Reported measurements

formula, source, Debye temperature [K]
"Ba8Ni6Ge40 (clathrate, calorimetric)", measured, 253.2
"EuSe (Fm-3m, NaCl type, from X-ray Debye-Waller factors, diffraction)", measured, 153
"Ba8Au4.85Si41.15 (type-I clathrate, fit including Einstein modes, calorimetric)", measured, 353
"KCl (Fm-3m, NaCl structure, from elastic constants, elastic)", measured, 224
"Zr (chosen to fit specific heat at 100-300 K, calorimetric, 100 to 300 K)", measured, 280
Mg (mean value), measured, 318
W, measured, 390
"NaCl (Fm-3m, rock salt, elastic)", measured, 306.1
FeS2 (calorimetric), measured, 620
"RbCl (Fm-3m, NaCl type)", measured, 186
"Te (from data near half the Debye temperature, calorimetric)", measured, 130
"Na (Im-3m, bcc)", measured, 158